- SiO2 (amorphous, fused quartz, from specific gravity): density (experimental) 2.2 g/cm³
- SrTe: density (experimental) 4.8 g/cm³
- CdSe: density (experimental) 5.7 g/cm³
- Ti4AlN3 (hexagonal, calculated from lattice parameters): density (experimental) 4.8 g/cm³
- Zn2SiO4 (willemite): density (experimental) 4 g/cm³
- PbCu(SeO4)(OH)2 (franksousaite, calculated from X-ray cell): density (experimental) 5.6 g/cm³
- Al2O3 (R-3c, corundum, sapphire gemstone): density (experimental) 4 g/cm³
- UO2 (Fm-3m, uraninite, synthetic): density (experimental) 11 g/cm³
- NaNO3: density (experimental) 2.3 g/cm³
- FeS2 (Pa-3, pyrite, specific gravity, rounded): density (experimental) 5 g/cm³
- Cr5S6: density (experimental) 4.3 g/cm³
- Fe (specific gravity relative to water): density (experimental) 7.9 g/cm³
- Ni3(AsO4)2(H2O)8 (annabergite, 298 K): density (experimental) 2.9 g/cm³
- NaAlSi3O8 (albite, 298 K): density (experimental) 2.6 g/cm³
- C (polycrystal, graphite, stress-recrystallised pyrolytic graphite, over 99.95% dense): density (experimental) 2.3 g/cm³
- Cu (relative density, deoxidised copper, 298 K): density (experimental) 8.9 g/cm³